Reported measurements

- Mn3B7O13Cl (chambersite): unit cell (measured) a = 8.68 Å, b = 8.68 Å, c = 12.26 Å
- Cu2BaSnSe4 (orthorhombic): unit cell (measured) b = 11.189 Å
- CuAgSe (P4/nmm, eucairite): unit cell (measured) a = 4.07 Å, c = 6.29 Å
- Ba9(Fe2S4)8 (P4/mnc): unit cell (measured) a = 7.776 Å, c = 44.409 Å
- VBr3 (FeCl3 type, 298 K): unit cell (measured) a = 6.4 Å, c = 18.53 Å
- Ce2S3 (γ): unit cell (measured) a = 8.635 Å
- Na4Ge9O20: unit cell (measured) a = 14.98 Å, c = 7.38 Å
- Ga2O3 (β): unit cell (measured) a = 12.2 Å, b = 3 Å, c = 5.8 Å
- AlPO4 (orthorhombic (pseudotetragonal)): unit cell (measured) c = 7.006 Å
- Sc2O2S (P63/mmc, hexagonal): unit cell (measured) a = 3.527 Å
- AlF3 (rhombohedral, hexagonal axes): unit cell (measured) a = 4.914 Å
- Cs2HfF6 (P-3m1, powder, hexagonal): unit cell (measured) a = 6.39 Å, c = 5 Å
- NdAl12O18N (hexagonal): unit cell (measured) c = 21.92 Å
- TiH2: unit cell (measured) a = 4.431 Å
- SrRuO3 (perovskite, pseudo-cubic cell): unit cell (measured) a = 3.93 Å
- MoSi2 (I4/mmm, tetragonal): unit cell (measured) a = 3.204 Å, c = 7.844 Å